Reported measurements

composition, source, Curie-Weiss temperature [K]
UCu5 (high-temperature Curie-Weiss fit), experimental, -284
Fe0.94O (970 to 1500 K), experimental, -90
Gd5Si4, experimental, 349
"PrOs4P12 (Im-3, filled skutterudite)", experimental, -17